Experimental results

Researchers measured InP (300 K) and found that its electronic permittivity is 9.52.